Experiment gives AsI3 (at 375 MHz, 291 K) a static permittivity of 5.38. Experiment gives Si (cubic, at 1 MHz, 298 K) a static permittivity of 11.7. Experiment gives As2Se3 (along a) a static permittivity of 13.9. Experiment gives Ba0.95Sr0.05(Y0.5Ta0.5)O3 (ceramic, perovskite, at microwave frequencies) a static permittivity of 33. Experiments find that PbZr0.35Ti0.65O3 (film, 1 kHz-1 MHz, low field) has a static permittivity of 1200. Experiment gives SrCl2 (at 3.75 MHz) a static permittivity of 9.2. Experiment gives Pb5(PO4)3Cl (pyromorphite, at 75 cm wavelength (about 400 MHz)) a static permittivity of 47.5. Experiments find that MgSiO3 (ceramic, at 1 MHz, weak field, 298 K) has a static permittivity of 5.6. Experiments find that BaTi4O9 (ceramic, microwave frequency, citrate sol-gel powder) has a static permittivity of 36. Experiments find that NaCl (Fm-3m, rock salt) has a static permittivity of 6. Experiments find that Bi18Ca2.2Zn5.8Nb12O65 (ceramic, at 3.2 GHz) has a static permittivity of 79. Experiments find that Na0.9Ba0.1Nb0.9Ti0.1O3 (ceramic, 298 K) has a static permittivity of 1000. Experiment gives NaCl (Fm-3m, rock salt) a static permittivity of 5.85. Experiments find that Al2O3 (ceramic, sintered at 1550 C) has a static permittivity of 10.05. Experiment gives BaTa2O6 (film) a static permittivity of 20. Experiments find that CaSO4 (anhydrite, at about 100 MHz, along c) has a static permittivity of 6.36. Experiments find that CaAl0.5Nb0.5O3 (perovskite) has a static permittivity of 23. Experiment gives H2O (ice, parallel-oriented crystals, from Curie-Weiss fit to data, in the basal plane, 233 K) a static permittivity of 109.3. Experiment gives InP a static permittivity of 11.7. Experiments find that SiO (film, typical vacuum-evaporated capacitor dielectric) has a static permittivity of 6. Experiment gives CaSiO3 (ceramic, α (pseudo-wollastonite), microwave frequency) a static permittivity of 6.82. Experiments find that Al2O3 (ceramic, at 10 GHz, 99.8% Al2O3, 4% closed porosity, 293 K) has a static permittivity of 9.65. Experiments find that BaSO4 (barite, at radio frequency, nine samples, along a) has a static permittivity of 7.85. Experiments find that BeO (ceramic, at 1 MHz, 99.5% sintered) has a static permittivity of 6.8. Experiments find that CaCO3 (average value, 293 K) has a static permittivity of 8.2. Experiment gives KAl2(AlSi3O10)(OH)2 (muscovite, at 1 GHz, natural mica) a static permittivity of 7. Experiment gives SrGd0.5Nb0.5O3 (ceramic, microwave frequency) a static permittivity of 34. Experiments find that Al2O3 (ceramic, at 8.5 GHz, 811 K) has a static permittivity of 9.8. Experiments find that VO2 (monoclinic, semiconducting phase, below the metal-semiconductor transition, along perpendicular to a) has a static permittivity of 40.6. Experiments find that BN (ceramic, hexagonal, at 1 MHz, hot-pressed) has a static permittivity of 4. Experiment gives CaCO3 a static permittivity of 9.1. Experiment gives SrTiO3 (film, approximate, at 7.2 GHz, mainly in-plane component, 440 nm film on LaAlO3, in the basal plane, 298 K) a static permittivity of 180.